{"formula": "CuYS2 (orthorhombic CuErS2 type)", "source": "lab-measured", "unit cell": "a = 6.31 Å, b = 13.66 Å, c = 3.94 Å"}
{"formula": "Co2Nb4PdSe12", "source": "lab-measured", "unit cell": "a = 12.87 Å, b = 3.4 Å, c = 19.44 Å"}
{"formula": "CdS (zincblende, 300 K)", "source": "lab-measured", "unit cell": "a = 5.82 Å"}
{"formula": "Ag2Se (α, 523 K)", "source": "lab-measured", "unit cell": "a = 4.98 Å"}
{"formula": "NiOOH (γ)", "source": "lab-measured", "unit cell": "a = 2.82 Å, c = 20.65 Å"}
{"formula": "Sr10(AsO4)6F2 (P63/m, apatite)", "source": "lab-measured", "unit cell": "a = 9.99 Å, c = 7.4 Å"}
{"formula": "K2SO4 (arcanite)", "source": "lab-measured", "unit cell": "a = 5.77 Å, b = 10.07 Å, c = 7.48 Å"}
{"formula": "Ba3AlAs3 (orthorhombic, 200 K)", "source": "lab-measured", "unit cell": "a = 19.85 Å, b = 6.86 Å, c = 13.28 Å"}